Laboratory data

[measured] (NH4)3Co(NO2)6 (J2_1 or related): unit cell = a = 10.8 Å
[measured] EuAuSb (P63/mmc, powder, Ni2In type): unit cell = a = 4.669 Å, c = 8.486 Å
[measured] Cs2LiErCl6 (Fm-3m, elpasolite (cubic K2NaAlF6 type)): unit cell = a = 10.451 Å
[measured] Mg2Al4O6SiO4 (sapphirine): unit cell = a = 9.96 Å, c = 9.85 Å
[measured] LiCl (Fm-3m, NaCl structure): unit cell = a = 5.144 Å
[measured] Zn5(OH)8Cl2 (R3m): unit cell = a = 6.34 Å, c = 23.6 Å
[measured] ZrC0.957 (Fm-3m, NaCl type, 1267 K): unit cell = a = 4.715 Å
[measured] SO3 (polymeric (SO3)n): unit cell = a = 9.27 Å, b = 4.06 Å, c = 6.2 Å